composition, source, magnetic order
"DyBa2Cu3O7 (rare-earth sublattice, for Dy)", measured, antiferromagnetic
"Mn3Ge (P63/mmc, D0_19, composition Mn3.4Ge, triangular, weak ferromagnetism)", measured, antiferromagnetic
Pt2FeCu (tulameenite), measured, ferromagnetic
"Gd2Ti2O7 (propagation vector 1/2 1/2 1/2, fully ordered below 0.7 K)", measured, antiferromagnetic